Mo2S3 (P21/m, monoclinic, 298 K) | measured | heat capacity 109.3 J/(mol K)
KNO3 (Pnma, orthorhombic G0_2 type, 298 K) | measured | heat capacity 96.27 J/(mol K)
KOH (crII, 298.15 K) | measured | heat capacity 64.9 J/(mol K)
Al2O3 (ceramic, 99.5% alumina) | measured | heat capacity 80 J/(mol K)
Bi (293 K) | measured | heat capacity 25.3 J/(mol K)
LiH (298 K) | measured | heat capacity 27.87 J/(mol K)
Ti (commercial purity, 293 K) | measured | heat capacity 26 J/(mol K)
Mg3(PO4)2 (298 K) | measured | heat capacity 213.47 J/(mol K)
KAlSi1.81O5.62(H2O)1.69 (merlinoite, 298.15 K) | measured | heat capacity 247.5 J/(mol K)
Cr (Im-3m, A2 (bcc), 298 K) | measured | heat capacity 23.35 J/(mol K)
CuFeS2 (copper pyrites, 303 K) | measured | heat capacity 100 J/(mol K)
KBr (298 K) | measured | heat capacity 51.25 J/(mol K)